Values from experiment

formula	magnetic order (experimental)
BaVF5 (weak ferromagnetic component)	antiferromagnetic